Laboratory data

KBaB5O9 was studied experimentally, and its monoclinic angle β equals 92.724 °.